composition	thermal conductivity (measured) [W/(m K)]
AlN (ceramic, substrate grade B)	130
Fe (273 to 373 K)	71
U (depleted uranium, 373 K)	30
Eu0.83Fe4Sb12 (Im-3, filled skutterudite, lattice part, 298 K)	2.8
GaAs0.98N0.02 (approximate value)	27
Al2O3 (ceramic, 99.5% pure, 2% porosity, 100 K)	133
Co0.8Ni0.2Sb3 (Im-3, polycrystal, skutterudite, approximate, ball-milled and hot-pressed, fully dense without pores, 300 K)	4.1
TiC0.99 (ceramic, 2.9% porosity, 800 K)	36
TiNbAlC (211 MAX phase, lattice part, 298 K)	7.2
Cu0.9933Sn0.0067 (polycrystal, 1.25 wt% Sn)	206
K2Bi6.4Sb1.6Se13 (total, oriented ingot, not corrected for radiation loss, 298 K)	1.2
Mo (bcc, 293 K)	142